By experiment, one obtains for Al2O3 (R-3c, α, average over crystal axes, 298 to 1273 K) a linear thermal expansion coefficient of 8.6 10⁻⁶/K.